Table 9. Band-gap energy of some solids
Material	Eg (eV)
ZnIn2Se4	1.82
TlInS2	2.2